{"formula": "CO2 (Pa-3, 150 K)", "source": "measured", "volume thermal expansion coefficient [10⁻⁶/K]": 583}
{"formula": "Ag (273 to 997 K)", "source": "measured", "volume thermal expansion coefficient [10⁻⁶/K]": 66.3}
{"formula": "MgO (300 to 1250 K)", "source": "measured", "volume thermal expansion coefficient [10⁻⁶/K]": 40}
{"formula": "CaAl2SiO6 (pyroxene, 298 to 1473 K)", "source": "measured", "volume thermal expansion coefficient [10⁻⁶/K]": 27.8}